[experimental] Ta2C (L'3): unit cell = a = 3.09 Å, c = 4.93 Å
[experimental] Pu (Fm-3m, δ, 593 K): unit cell = a = 4.637 Å
[experimental] SmOFeAs (P4/nmm, powder, tetragonal): unit cell = a = 3.94 Å, c = 8.501 Å
[experimental] Mn3O4 (tetragonal spinel, pseudocubic spinel cell, 298 K): unit cell = c = 9.44 Å
[experimental] Fe0.6Tc0.4 (P42/mnm, sigma): unit cell = a = 9.01 Å, c = 4.713 Å
[experimental] NdHg3 (P63/mmc, Ni3Sn type): unit cell = a = 6.695 Å
[experimental] PtSb (P63/mmc, NiAs type): unit cell = a = 4.13 Å
[experimental] HgO (montroydite, Pnma setting, 298 K): unit cell = a = 6.608 Å, b = 5.518 Å, c = 3.519 Å